compound	mean surface energy (experimental) [J/m²]
Fe (crystal-vapor, generally at elevated temperature)	1.95
Na (Im-3m, polycrystal, bcc)	0.273
Al2O3 (2073 K)	0.905
Nb (high temperature, near melting point)	2.1
NaCl (298 K)	0.227
Nb (at melting point)	2.26
Cu (solid-vapor, high temperature)	1.7
Y2O3 (monoclinic, surface enthalpy)	2.78
Mo (bcc, may be adjusted to stated temperature, 2623 K)	2.4
Au (at melting point)	1.39
Au (solid-vapor, thin wires)	1.4
W (extrapolated to the melting point, 3680 K)	2.65